Laboratory data

formula & method & magnetic order \\
\hline
YFe4Al8 (coexisting with spin-glass state) & experiment & antiferromagnetic \\
PtCo (disordered fcc) & experiment & ferromagnetic \\
Dy (bulk, below 85 K; helical antiferromagnet between 85 and 178 K) & experiment & ferromagnetic \\
GdVO3 (orthorhombic) & experiment & antiferromagnetic \\
PrMnO3 (Pnma, orthorhombic) & experiment & antiferromagnetic \\
PrFe2Ge2 (I4/mmm, ThCr2Si2 type) & experiment & antiferromagnetic \\
SmBa2Cu3O6.9 (rare-earth sublattice, superconducting, oxygen content approximate) & experiment & antiferromagnetic \\
Fe3(P2O7)2 & experiment & antiferromagnetic \\
EuS0.9895Cl0.0105 (Fm-3m, rock-salt) & experiment & ferromagnetic \\
CrF3 (rhombohedral) & experiment & antiferromagnetic \\
CeAuGe (P63mc, NdPdSb type) & experiment & ferromagnetic \\
Gd0.8Y0.2Ag (amorphous) & experiment & ferromagnetic \\